Experiment gives BaFe12O19 (P63/mmc, M structure (magnetoplumbite)) a Curie temperature of 720 K. Experiments find that La1.2Sr1.8Mn2O7 (n = 2 bilayer layered perovskite) has a Curie temperature of 126 K.